Reported measurements

formula, source, unit cell
"Ga2S3 (β, wurtzite type, ordered)", measured, "a = 6.38 Å, c = 18.09 Å"
AsCo (MnP type), measured, "a = 5.9 Å, c = 3.5 Å"
La(Mg0.5Ge0.5)O3 (perovskite), measured, a = 3.9 Å
"Pr3Fe62B14 (Im-3m, 298 K)", measured, a = 12.34 Å